CrCl2 (Pnnm, for Cr-Cl) | measured | bond length 2.375 Å
CuZrF6(H2O)4 (average Zr-F, six-coordinate Zr, for Zr-F) | measured | bond length 1.996 Å
Bi2O3 (α, mean of three short bonds, five-coordinate Bi site, for Bi-O) | measured | bond length 2.187 Å
NaH2PO4 (hydrogen bond with O-O 2.591 A, for O-H) | measured | bond length 1.003 Å